Reported measurements

Ti3AlC2 (300 K) by measurement -> resistivity 29 μΩ cm
Na (Im-3m, bcc, 273 K) by measurement -> resistivity 4.3 μΩ cm
Cu (200 K) by measurement -> resistivity 1 μΩ cm
Fe (α, 273 K) by measurement -> resistivity 8.7 μΩ cm
Fe0.224Ni0.776 (78.5 wt% Ni, soft magnetic alloy) by measurement -> resistivity 16 μΩ cm
Sn (metallic) by measurement -> resistivity 12 μΩ cm
C (graphite, conductivity, highly perfect synthetic graphite, in the basal plane, 298 K) by measurement -> resistivity 44 μΩ cm
Pu (I4/mmm, δ', 735 K) by measurement -> resistivity 102 μΩ cm
Cr (electrolytic chromium, 293 K) by measurement -> resistivity 14 μΩ cm
Tm (293 K) by measurement -> resistivity 62 μΩ cm
Mn (573.2 K) by measurement -> resistivity 152 μΩ cm
Ru (P63/mmc, polycrystal, hcp, 100 K) by measurement -> resistivity 1.4 μΩ cm
UPt3 (in the basal plane, 300 K) by measurement -> resistivity 230 μΩ cm
W (film, β, nanometre-thick film, 298 K) by measurement -> resistivity 170 μΩ cm
K by measurement -> resistivity 5.9 μΩ cm
Ag0.499Mg0.501 (β, 78 K) by measurement -> resistivity 0.81 μΩ cm